SrSO4 (celestine, along c) | experimental | static permittivity 8.3
SiO2 (quartz, thickness direction of transducer element) | experimental | static permittivity 4.58
ZnTe (F-43m, zincblende, approximate) | experimental | static permittivity 9
Sm0.5Li0.15Na0.35TiO3 (perovskite, at 10 GHz) | experimental | static permittivity 95
BN (ceramic, hot pressed, microwave frequency, 1223 K) | experimental | static permittivity 4.4
CaPr0.5Ta0.5O3 (ceramic, microwave frequency) | experimental | static permittivity 24
Ge (at 1 kHz, 293 K) | experimental | static permittivity 16.3
K3Li2Nb5O15 (tungsten bronze, Nb-rich crystal, 53.5 mol% Nb2O5, along c, 298 K) | experimental | static permittivity 86
BeO (ceramic, at 1 MHz, 94% dense) | experimental | static permittivity 6.6
CaMgSi2O6 (ceramic, microwave frequency) | experimental | static permittivity 7.6
Al2O3 (ceramic, at 1 MHz, 99.5% Al2O3, 3.90 g/cm3) | experimental | static permittivity 9.8
CuBr (295 K) | experimental | static permittivity 7.9